Laboratory data

MgAl11BiO19 (P63/mmc, powder, magnetoplumbite, X-ray density) | experimental | density 4.622 g/cm³
FeS2 (Pa-3, pyrite, printed as specific gravity) | experimental | density 5.02 g/cm³
Tm3Al5O12 (Ia-3d, garnet) | experimental | density 6.476 g/cm³
Zn(S3N2O2)2(AsF6)2(SO2)2 (P21/c, X-ray density) | experimental | density 2.461 g/cm³